Measured properties

Ir | experimental | superconducting temperature 0.105 K
Nb (zone-refined) | experimental | superconducting temperature 9.2 K
V3Ir (Pm-3n, A15) | experimental | superconducting temperature 1.71 K
Re20Nb20Hf20Zr20Ti20 (Im-3m, bcc, arc-melted, nominal composition) | experimental | superconducting temperature 5.3 K
Bi2Sr2CaCu2O8 (Bi-2212, prepared at 840 C in 2% O2) | experimental | superconducting temperature 80.3 K
ZrNi2Ga (Fm-3m, polycrystal, L2_1 Heusler, resistive midpoint) | experimental | superconducting temperature 2.87 K
La1.96Sr0.04CuO4 (orthorhombic, excess oxygen, hole concentration 0.12, prepared in 1 bar O2) | experimental | superconducting temperature 27 K
Tl2Ba2Ca2Cu3O10 | experimental | superconducting temperature 126 K